{"formula": "Nb (at 124 nm)", "source": "experimental", "reflectance [%]": 19.4}
{"formula": "Ga (at 589 nm, orthorhombic)", "source": "experimental", "reflectance [%]": 71.3}
{"formula": "Cu0.735Ni0.265 (at 589.3 nm, composition converted from 25 vol% Ni)", "source": "experimental", "reflectance [%]": 66.6}
{"formula": "PtSb0.73Bi0.27 (at 640 nm, stumpflite, R2, polished section)", "source": "experimental", "reflectance [%]": 68.5}
{"formula": "Pt (Fm-3m, fcc, visible light)", "source": "experimental", "reflectance [%]": 70}
{"formula": "Al (at 200 nm, polished surface, 298 K)", "source": "experimental", "reflectance [%]": 86}
{"formula": "CuS (at 589 nm, covellite, maximum over orientations, anisotropic)", "source": "experimental", "reflectance [%]": 24}
{"formula": "Mo (at 10600 nm, polished mirror, 3.0 nm smoothness)", "source": "experimental", "reflectance [%]": 98.1}
{"formula": "Pb2Ag3Sb3S8 (P21/c, at 580 nm, diaphorite, R1, polished section of natural mineral)", "source": "experimental", "reflectance [%]": 36.5}
{"formula": "Cr (at 1000 nm, polished metal)", "source": "experimental", "reflectance [%]": 57}
{"formula": "Hf (at 476.8 nm, along c)", "source": "experimental", "reflectance [%]": 54.2}
{"formula": "Ag (at 1500 nm, solid piece)", "source": "experimental", "reflectance [%]": 97.3}